Nb2O5 (calcined at 773 K) by measurement -> optical gap 3.41 eV
Ga2O3 (β, along c) by measurement -> optical gap 4.52 eV
ZnO (film) by measurement -> optical gap 3.4 eV
TiO2 (I41/amd, film, anatase, indirect, undoped, oxygen-deficient PEALD film, Tauc plot) by measurement -> optical gap 3.17 eV
CdTe (film, cubic, direct, 220 nm thick film, Tauc plot from transmittance) by measurement -> optical gap 1.56 eV
MoO3 (E perpendicular to c, optical absorption, in the basal plane, 298 K) by measurement -> optical gap 2.96 eV
ZrO2 (film, direct allowed transition fit; aerosol-assisted CVD film, Tauc plot) by measurement -> optical gap 5.93 eV
Bi0.7Y0.3O1.5 by measurement -> optical gap 3.0 eV
Ta2O5 (film, ion-beam sputtered, deposition run 9 of 9, ellipsometry and transmittance fit) by measurement -> optical gap 3.89 eV
SnS (Pnma, film, herzenbergite, sulfur-deficient, Sn/S ratio 1.03, grown at 400 C, direct-allowed Tauc fit, UV-Vis Tauc plot) by measurement -> optical gap 1.26 eV
CdS (film, cubic, direct, annealed in N2-O2 at 380 C, Tauc plot from transmittance, 300 K) by measurement -> optical gap 2.28 eV
TlBr (indirect 1s exciton energy (zero-phonon), below the band gap by the exciton binding energy, wavelength-modulated absorption, 4.2 K) by measurement -> optical gap 2.64 eV
KTaO3 (powder, solid state reaction, 1147 °C, UV-Vis absorption edge extrapolation) by measurement -> optical gap 3.54 eV
Nb2O5 (amorphous, film, anodic film, photocurrent spectroscopy) by measurement -> optical gap 3.35 eV
In2S3 (film, β, Sn-doped, Sn:In molar ratio 1%, direct-gap Tauc fit, Tauc plot) by measurement -> optical gap 2.8 eV
ZnO (film, direct, codoped with 1% Co and 1% In, Tauc plot) by measurement -> optical gap 3.16 eV